{"formula": "Zr (to 6 neighbours in same close-packed layer, for Zr-Zr, 298 K)", "source": "experimental", "bond length [Å]": 3.232}
{"formula": "PrN (for Pr-N)", "source": "experimental", "bond length [Å]": 2.58}
{"formula": "Mn2(PO4)Cl (mean over PO4 tetrahedra, for P-O)", "source": "experimental", "bond length [Å]": 1.542}
{"formula": "KCuF3 (distorted perovskite, shortest 2 of 6 bonds, for Cu-F)", "source": "experimental", "bond length [Å]": 1.89}
{"formula": "HIO3 (for O-H)", "source": "experimental", "bond length [Å]": 0.99}
{"formula": "Ba2Si5N8 (Pmn21, shortest Ba(2)-N bond, Ba(2)-N(1), for Ba-N)", "source": "experimental", "bond length [Å]": 2.677}
{"formula": "K1.75Pt(CN)4(H2O)1.5 (P-1, longer of two intrachain distances, for Pt-Pt, 298 K)", "source": "experimental", "bond length [Å]": 2.965}
{"formula": "Na2Co(SO4)2(H2O)4 (P21/c, cobalt blödite, mean, for Co-O)", "source": "experimental", "bond length [Å]": 2.11}
{"formula": "LiAlSiO4 (β-eucryptite, for Li-O)", "source": "experimental", "bond length [Å]": 2.01}
{"formula": "VCl3 (for V-Cl)", "source": "experimental", "bond length [Å]": 2.45}
{"formula": "NdAl3(BO3)4 (R32, for Nd-O)", "source": "experimental", "bond length [Å]": 2.371}
{"formula": "Sr (for Sr-Sr, 298 K)", "source": "experimental", "bond length [Å]": 4.302}